compound & method & interstitial migration energy [eV] \\
\hline
Mo (Im-3m, bcc, self-interstitial, stage I after low-temperature irradiation, for Mo) & experiment & 0.083 \\
Co (for Co) & experiment & 0.1 \\
Si (mobile carbon-self-interstitial complex, after low-temperature electron irradiation, for C) & experiment & 0.88 \\
W (Im-3m, bcc, for W) & experiment & 0.05 \\
ZnO (for Zn) & experiment & 0.55 \\
C (Fd-3m, diamond, neutral <100>-split self-interstitial, for C) & experiment & 1.6 \\
AgCl (Fm-3m, rocksalt, noncollinear interstitialcy jump, for Ag) & experiment & 0.132 \\
Ni (Fm-3m, fcc, self-interstitial, stage I after low-temperature irradiation, for Ni) & experiment & 0.15 \\
BaF2 (Fm-3m, fluorite, anion interstitial motion enthalpy, for F) & experiment & 0.7 \\
Ge (for Ge, 200 K) & experiment & 0.5 \\
CaF2 (noncollinear interstitialcy, for F) & experiment & 0.79 \\
BaF2 (for F) & experiment & 0.78 \\
W (Im-3m, bcc, for W) & experiment & 0.054 \\
SrO (for O, 1313 to 1613 K) & experiment & 0.6 \\
W (for W) & experiment & 0.054 \\
Ge (p-type, electron-irradiated, approximate, for Ga, 220 to 270 K) & experiment & 0.4 \\